Reported measurements

Al70.5Pd21Re8.5 (icosahedral quasicrystal, Mackay-type, calorimetric) by measurement -> Debye temperature 450 K
Na (high-T fit to heat capacity near half the Debye temperature, calorimetric) by measurement -> Debye temperature 159 K